Measurements on Y (2s, for Y) yield a core-level binding energy of 2373 eV.

By experiment, one obtains for Gd(IO3)3 (3d3/2, relative to vacuum level, for Gd) a core-level binding energy of 1229 eV.

By experiment, one obtains for Tl (5d5/2, for Tl) a core-level binding energy of 12.5 eV.

By experiment, one obtains for Tl (5d5/2, for Tl) a core-level binding energy of 13.43 eV.

By experiment, one obtains for Al2Si2O5(OH)4 (kaolinite, 1s, C 1s = 284.4 eV reference, for O) a core-level binding energy of 531.3 eV.

Measurements on V2O5 (Pmmn, film, orthorhombic, 2p3/2, for V) yield a core-level binding energy of 517.1 eV.

Measurements on InF3 (3d5/2, for In) yield a core-level binding energy of 446.7 eV.

By experiment, one obtains for Fe (2p3/2 (L3), for Fe) a core-level binding energy of 707 eV.

By experiment, one obtains for LaMnO3 (powder, perovskite, La 3d, lower-energy peak of two; La-deficient (La/Mn 0.91), for La) a core-level binding energy of 834.3 eV.

By experiment, one obtains for NiAl2O4 (2p, C 1s at 284.6 eV, for Al) a core-level binding energy of 73.8 eV.

By experiment, one obtains for CdO (Cd 3d5/2, sputter-cleaned, for Cd) a core-level binding energy of 404.4 eV.

By experiment, one obtains for SrTiO3 (film, 3d5/2, shell on GaAs nanowires, for Sr, 298 K) a core-level binding energy of 133.2 eV.

Measurements on Ge (2p3/2, for Ge) yield a core-level binding energy of 1217 eV.

Measurements on Pr (5p1/2, for Pr) yield a core-level binding energy of 22.3 eV.

Measurements on Al(OH)3 (bayerite, 2p, for Al) yield a core-level binding energy of 73.9 eV.

Measurements on PbSe (3d3/2, Na and Cl doped, for Se) yield a core-level binding energy of 54.2 eV.

By experiment, one obtains for Ba0.9Mg0.1Mn0.7Cu0.3O3 (Mn 2p3/2, deconvoluted Mn(III) component, nominal composition, for Mn) a core-level binding energy of 641.1 eV.

Measurements on (NH4)2MoS4 (2p3/2, referenced to C 1s = 284.3 eV, for S) yield a core-level binding energy of 162 eV.

By experiment, one obtains for V2O5 (2p3/2, pellet, for V) a core-level binding energy of 517 eV.

Measurements on MnMoO4 (powder, 3d5/2, after use as methane oxidation catalyst, for Mo) yield a core-level binding energy of 231.76 eV.

Measurements on Fe3C (C 1s, for C) yield a core-level binding energy of 284.1 eV.

By experiment, one obtains for Na2MoO4 (3p3/2, for Mo) a core-level binding energy of 398 eV.

By experiment, one obtains for Nb (3d5/2, for Nb) a core-level binding energy of 202.4 eV.

Measurements on TiO2 (film, Ti 2p3/2, component of native passive layer on Ti6Al4V film, for Ti) yield a core-level binding energy of 458.4 eV.

Measurements on PrO2 (3d5/2, for Pr) yield a core-level binding energy of 935.3 eV.